Values from experiment

Measurements on K0.8Na0.2NbO3 (orthorhombic, [001]c-poled multidomain, c11E mode, along [100]) yield a longitudinal speed of sound of 7860 m/s.

By experiment, one obtains for Mg a longitudinal speed of sound of 5760 m/s.

By experiment, one obtains for GaP (F-43m, zincblende, along [001], 300 K) a longitudinal speed of sound of 5847 m/s.